## Ba2NaNb5O15 (at 1064 nm, greatest principal value, 293 K)
Measured results
refractive index: 2.258

## ZnSe (at 589.3 nm)
Measured results
refractive index: 2.6226

## KIO4 (at 486 nm, tetragonal, in the basal plane)
Measured results
refractive index: 1.6346

## ZnSe (Irtran-4, mean over 0.5-15 um)
Measured results
refractive index: 2.4

## Cu(UO2)2(PO4)2(H2O)8 (at 589 nm, metatorbernite I, in the basal plane)
Measured results
refractive index: 1.623

## Ta2O5 (film, at 630 nm, crystalline, annealed at 750 C)
Measured results
refractive index: 2.08

## NaBa3Si2B7O16(OH)4 (C2/c, at 589 nm, garrelsite, least principal value)
Measured results
refractive index: 1.62

## KAlSiO4 (at 589 nm, synthetic, orthorhombic, least principal value)
Measured results
refractive index: 1.528

## CuI (F-43m, at 589 nm, marshite, natural crystal)
Measured results
refractive index: 2.346

## TiO2 (film, at 400 nm, deposited on substrate at 300 C, 298 K)
Measured results
refractive index: 2.73

## AgCl (at 5000 nm)
Measured results
refractive index: 1.96

## H2O (at 589 nm, ice I (hexagonal), in the basal plane)
Measured results
refractive index: 1.3091

## InAs (F-43m, zinc blende)
Measured results
refractive index: 3.51

## CaWO4 (scheelite, red light, along c)
Measured results
refractive index: 1.934

## Nb0.5Ti0.5 (at 5000 nm, non-annealed)
Measured results
refractive index: 9.5

## Ca2P2O7 (at 589 nm, α (high-temperature form), orthorhombic, middle principal value)
Measured results
refractive index: 1.599

## C (at 633 nm, graphite, in the basal plane)
Measured results
refractive index: 2.88

## CuSiF6(H2O)6 (at 589 nm, least principal value)
Measured results
refractive index: 1.408

## ZrSiO4 (at 589 nm, zircon, along c)
Measured results
refractive index: 1.99

## Al2SiO5 (Pnnm, at 589 nm, andalusite, greatest principal value)
Measured results
refractive index: 1.64

## SiO2 (amorphous, at 200 nm)
Measured results
refractive index: 1.55

## Si31N52O17 (amorphous, film, PECVD film at 300 C, Auger composition, hydrogen not counted, 298 K)
Measured results
refractive index: 1.75

## CaSiO3 (at 589 nm, wollastonite, natural near-ideal sample, middle principal value)
Measured results
refractive index: 1.63

## Na2B4O7 (amorphous, at 589 nm, fused borax glass)
Measured results
refractive index: 1.5147

## Na0.6Ca0.4Al1.4Si2.6O8 (at 589 nm, plagioclase (andesine), middle principal value)
Measured results
refractive index: 1.553

## Ag3AsS3 (at 589 nm, proustite, least principal value)
Measured results
refractive index: 2.79

## Na0.2Ca0.8Al1.8Si2.2O8 (at 589 nm, bytownite, middle principal value)
Measured results
refractive index: 1.574

## CaAl2(GeO4)2 (at 589 nm, least principal value)
Measured results
refractive index: 1.641

## Ca1.985Fe0.89Mn0.015Al2.165Ti0.005Si2.955O12(OH) (at 589 nm, epidote, natural, greatest principal value)
Measured results
refractive index: 1.77

## Ge (at 200000 nm)
Measured results
refractive index: 4.0059

## RbClO4 (at 589 nm)
Measured results
refractive index: 1.4701

## P (at 589 nm, triclinic, least principal value)
Measured results
refractive index: 3.11